Experimental results

Measurements on Ir ((111) face, bond energy per adsorbed atom, for N) yield a heat of adsorption of 127 kcal/mol.